Values from experiment

formula, source, reflectance [%]
"FeAsS (at 1000 nm, arsenopyrite, mean over grains, unpolarised, in air)", measured, 48.4
"MnO (at 650 nm, manganosite)", measured, 13.7
"V (at 10000 nm, vacuum arc-melted, polished, rms roughness 0.17 um, 298 K)", measured, 94.8
"Fe2O3 (at 589 nm, hematite)", measured, 29
"UO2 (Fm-3m, at 546 nm, uraninite, fluorite type, natural mineral, polished section)", measured, 16
"InAs (at 206.6 nm, derived from ellipsometric n and k, 300 K)", measured, 44.8
"Pd (at 2000 nm, smooth surface, 1370 K)", measured, 71
"Ni (at 700 nm, polished, near-normal incidence)", measured, 67.6
"Cr (at 400 nm, 25 deg incidence, bright metal surface, 298 K)", measured, 57
"Cu2S (chalcocite, red light, mean over orientations)", measured, 23
"Al (film, at 400 nm, freshly evaporated opaque film)", measured, 92.4
"C (at 1060 nm, graphite, listed for 0.9-1.1 um band)", measured, 26.8
"Al (at 550 nm, polished, fresh surface)", measured, 91.5
"ThO2 (thorianite, rounded value)", measured, 15
"Ag (film, at 500 nm, evaporated film)", measured, 97.7
"FeTiO3 (ilmenite, white-light average, not a single wavelength)", measured, 19.5